Reported measurements

compound, source, cohesive energy [kJ/mol]
"Te (enthalpy of atomization at 298 K, from standard state, 298 K)", measured, 196.7
"Re (hcp, standard enthalpy of atomisation, 298 K)", measured, 769.9
Sr (enthalpy of atomisation), measured, 164.4
Ti (0 K), measured, 470.3
"Hf (enthalpy of atomisation at 298.15 K, 298 K)", measured, 619
Hf (standard enthalpy of atomisation), measured, 669
Te (standard atomisation enthalpy), measured, 199
"Mo (standard enthalpy of atomisation from the element's standard state, not 0 K energy)", measured, 657.5
"Tc (enthalpy of atomization at 298.15 K, 298.15 K)", measured, 678
"C (P63/mmc, graphite-2H, enthalpy of atomisation from thermochemical data, 298 K)", measured, 716.68
Te (0 K), measured, 211
"Ca (sublimation enthalpy to monatomic gas at 298 K, 298 K)", measured, 178.2
"Ag (sublimation enthalpy at 298 K, 298 K)", measured, 284.2
"P (standard atomisation enthalpy at 298 K, 298.15 K)", measured, 314.6
"S (S8 molecular solid, heat of atomization)", measured, 280
"Rh (enthalpy of atomisation at 298 K, not 0 K, 298 K)", measured, 556